Measured properties

## Si (neutral vacancy term, for P)
Lab-measured results
diffusion prefactor D0: 3.85 cm²/s

## Si (intrinsic Si, singly negative vacancy component, for Si)
Lab-measured results
diffusion prefactor D0: 16 cm²/s

## Fe (dilute, for Mo, 1184 to 1665 K)
Lab-measured results
diffusion prefactor D0: 0.0495 cm²/s

## Ag0.9911Sb0.0089 (for Ag, 843 to 1163 K)
Lab-measured results
diffusion prefactor D0: 0.302 cm²/s

## Ni (from jump frequency in dilute Ni alloys, for D, 125 to 160 K)
Lab-measured results
diffusion prefactor D0: 0.00088 cm²/s

## Al3Zr5 (interdiffusion, for Al, 1373 to 1573 K)
Lab-measured results
diffusion prefactor D0: 9.2 cm²/s

## KAlSi3O8 (orthoclase, Or94 composition, for Rb, 973 to 1073 K)
Lab-measured results
diffusion prefactor D0: 38 cm²/s

## Ag (impurity diffusion, for Zn)
Lab-measured results
diffusion prefactor D0: 0.54 cm²/s

## Fe0.94Cr0.06 (polycrystal, for Cr, 1073 to 1673 K)
Lab-measured results
diffusion prefactor D0: 1.21 cm²/s

## Si (for O)
Lab-measured results
diffusion prefactor D0: 0.19 cm²/s

## Ti (β, for N, 1173 to 1843 K)
Lab-measured results
diffusion prefactor D0: 0.035 cm²/s

## Fe (dilute, below 1800 K, for N)
Lab-measured results
diffusion prefactor D0: 0.0031 cm²/s

## SiO2 (amorphous, for H2, 673 to 1173 K)
Lab-measured results
diffusion prefactor D0: 0.000565 cm²/s

## Th (α, composition-average chemical diffusion, for N, 1118 to 1763 K)
Lab-measured results
diffusion prefactor D0: 0.0021 cm²/s

## SiO2 (amorphous, film, for P)
Lab-measured results
diffusion prefactor D0: 0.19 cm²/s

## Fe0.882V0.118 (polycrystal, 10.9 wt% V, for V, 1255 to 1511 K)
Lab-measured results
diffusion prefactor D0: 2.2 cm²/s

## Cu (for Co, 1116 to 1349 K)
Lab-measured results
diffusion prefactor D0: 1.93 cm²/s

## Si (for Bi, 1273 to 1473 K)
Lab-measured results
diffusion prefactor D0: 3.96 cm²/s

## Zr (β, chemical diffusion, solid solution range, for O, 1273 to 1573 K)
Lab-measured results
diffusion prefactor D0: 0.0263 cm²/s

## InAs (for Zn, 873 to 1173 K)
Lab-measured results
diffusion prefactor D0: 0.00311 cm²/s

## Fe (for Cu, 1198 to 1323 K)
Lab-measured results
diffusion prefactor D0: 0.19 cm²/s

## Co (ε, chemical diffusion, 5 atm H2, for H, 473 to 673 K)
Lab-measured results
diffusion prefactor D0: 0.034 cm²/s

## ZrO1.994 (below 1200 C, for O)
Lab-measured results
diffusion prefactor D0: 0.055 cm²/s

## Si (for Si)
Lab-measured results
diffusion prefactor D0: 530 cm²/s

## UN (high purity, volume self-diffusion, for U)
Lab-measured results
diffusion prefactor D0: 0.0054 cm²/s

## Ti0.846Fe0.154 (Im-3m, bcc, 17.5 wt% Fe, for Fe, 1119 to 1372 K)
Lab-measured results
diffusion prefactor D0: 52.5 cm²/s

## Zn0.9911Ag0.0089 (for Ag, along c, 593 to 688 K)
Lab-measured results
diffusion prefactor D0: 0.42 cm²/s

## InP (intrinsic, for P, 1123 to 1273 K)
Lab-measured results
diffusion prefactor D0: 7e+10 cm²/s

## Si (interstitial, for O)
Lab-measured results
diffusion prefactor D0: 0.1 cm²/s

## Pu0.4Zr0.6 (εβ, intrinsic diffusion in a concentration gradient, for Pu, 973 to 1173 K)
Lab-measured results
diffusion prefactor D0: 0.001 cm²/s

## U (Im-3m, γ, for Nb)
Lab-measured results
diffusion prefactor D0: 0.049 cm²/s

## Mo (annealed in vacuum, for Nb, 2173 to 2548 K)
Lab-measured results
diffusion prefactor D0: 14 cm²/s